Q: What formation enthalpy has been measured for K2MoCl6?
A: -1464 kJ/mol.

Q: What formation enthalpy has been measured for Ca10(PO4)6F2 (298.15 K)?
A: -13744 kJ/mol.